Reported measurements

## KH2PO4 ((001) face, tetragonal, 0.1 N load, indenter diagonal along [100], hardest direction, 298 K)
Experimental results
Vickers hardness: 1.79 GPa

## B4C (ceramic, 0.3 kg load, grain size 10-15 um)
Experimental results
Vickers hardness: 31.4 GPa

## (ZrO2)0.97(Y2O3)0.03 (ceramic, tetragonal, 10 N load, grain size 0.70 um)
Experimental results
Vickers hardness: 15.1 GPa

## Si ((100) face, 50 g load)
Experimental results
Vickers hardness: 11.2 GPa

## Al2SiO4F2 (Pnma, topaz)
Experimental results
Vickers hardness: 16.161 GPa

## Ti2AlC (polycrystal, 10 N load, 298 K)
Experimental results
Vickers hardness: 4.5 GPa

## ScZr6(PO4)9 (NASICON type, ball-milled powder route)
Experimental results
Vickers hardness: 3 GPa

## Ga2O3 (C2/m, (-201) face, β)
Experimental results
Vickers hardness: 12.5 GPa

## Mo (Im-3m, bcc)
Experimental results
Vickers hardness: 1.5 GPa

## Al3Fe (300 K)
Experimental results
Vickers hardness: 8 GPa

## MoSi2 (ceramic, 293 K)
Experimental results
Vickers hardness: 12.5 GPa

## Al2O3 (ceramic, α, sintered, 1 kg load, 15 s, 773 K)
Experimental results
Vickers hardness: 8 GPa

## KCl (Fm-3m, NaCl structure, 298 K)
Experimental results
Vickers hardness: 0.128 GPa

## ZnS (cubic, multikilogram loads)
Experimental results
Vickers hardness: 1.8 GPa